According to lab measurements, RbAlCl4 has a melting point of 336 °C.

In the laboratory, MgF2 shows a melting point of 1270 °C.

In the laboratory, LaCd (congruent) shows a melting point of 946 °C.

In the laboratory, AsI3 shows a melting point of 140 °C.

According to lab measurements, Ga2O3 (β) has a melting point of 1800 °C.

In the laboratory, Ca2P6O17 (incongruent) shows a melting point of 780 °C.

According to lab measurements, W0.752Re0.248 has a melting point of 3120 °C.

According to lab measurements, SO3 has a melting point of 62 °C.

According to lab measurements, SOBr2 has a melting point of -50 °C.

According to lab measurements, SiO2 has a melting point of 1740 °C.

According to lab measurements, AlSb (F-43m, zincblende) has a melting point of 1080 °C.

According to lab measurements, Co2Ge has a melting point of 1200 °C.

In the laboratory, SnBrCl3 shows a melting point of -31 °C.

According to lab measurements, Cu2CdSn3S8 (incongruent) has a melting point of 818 °C.

In the laboratory, WCl5 shows a melting point of 248 °C.

According to lab measurements, Sm has a melting point of 1070 °C.

In the laboratory, Bi2Te3 shows a melting point of 573 °C.

In the laboratory, TlCl (Pm-3m, cubic) shows a melting point of 430 °C.

According to lab measurements, (H3PO4)2(H2O) (hemihydrate) has a melting point of 29 °C.

According to lab measurements, CsCl (β) has a melting point of 649 °C.

According to lab measurements, Cu (in reducing atmosphere) has a melting point of 1080 °C.

In the laboratory, UB12 (Fm-3m, D2f) shows a melting point of 2240 °C.

In the laboratory, PCl(NCO)2 shows a melting point of -50 °C.

In the laboratory, ZrS2 (approximate) shows a melting point of 1450 °C.

In the laboratory, RbMnF3 shows a melting point of 947 °C.

In the laboratory, Ir0.25Pt0.75 (solidus) shows a melting point of 1840 °C.

According to lab measurements, Ca(NO3)2(H2O)3 has a melting point of 51 °C.

In the laboratory, Cs3InBr6 (α, incongruent) shows a melting point of 444 °C.

In the laboratory, CaCl2(H2O)6 (antarcticite) shows a melting point of 30 °C.

In the laboratory, Ag3SbS3 (pyrargyrite) shows a melting point of 483 °C.

According to lab measurements, MgTi2O5 (congruent) has a melting point of 1650 °C.

In the laboratory, Cu9Te5 (incongruent) shows a melting point of 727 °C.